Experimental results

When CdSe (acceptor, on Cd site, for Cu) is measured, the defect level above the valence band is 0.64 eV.
Researchers measured Ge (substitutional, acceptor, for Cu) and found that its defect level above the valence band is 0.04 eV.
Researchers measured GaP (acceptor, neutral to singly ionized (0/-), substitutional Ga site, for Mn) and found that its defect level above the valence band is 0.4 eV.
When Si (acceptor, defect configuration uncertain, for Ni) is measured, the defect level above the valence band is 0.22 eV.
Researchers measured Ge (double acceptor, second ionization level, for Ni) and found that its defect level above the valence band is 0.44 eV.
Researchers measured Si (acceptor, for Cs) and found that its defect level above the valence band is 0.5 eV.
Researchers measured C (Fd-3m, film, diamond, acceptor, homoepitaxial MPCVD film, [B] 5e16 to 5e18 cm-3, conductivity activation energy, for B) and found that its defect level above the valence band is 0.36 eV.
When Si (acceptor, ionization energy, for Ga) is measured, the defect level above the valence band is 0.073 eV.
Researchers measured GaAs (acceptor, approximate, for Pb) and found that its defect level above the valence band is 0.12 eV.
When Ge (sensitizing center, hole ionization energy, for Mn) is measured, the defect level above the valence band is 0.3 eV.
When Si (for CoH2 complex) is measured, the defect level above the valence band is 0.09 eV.
Researchers measured Si (bistable defect, one of two levels, for Au-Cu pair) and found that its defect level above the valence band is 0.32 eV.
Researchers measured GaAs (acceptor, deep, one of two listed levels, for Cu) and found that its defect level above the valence band is 0.47 eV.
Researchers measured InSb (double acceptor, first level, for Ag) and found that its defect level above the valence band is 0.022 eV.
When Si (for Zn) is measured, the defect level above the valence band is 0.26 eV.
Researchers measured GaAs (F-43m, zincblende, acceptor, for Cu) and found that its defect level above the valence band is 0.19 eV.